formula & method & refractive index \\
\hline
GaN (P63mc, at 532 nm, wurtzite) & experiment & 2.4 \\
ZnSe (film, at 5000 nm) & experiment & 2.4 \\
SrNi(CN)4(H2O)5 (at 589 nm, least principal value) & experiment & 1.5 \\
CaSi2Nd2O8 (at 589 nm, along c) & experiment & 1.9 \\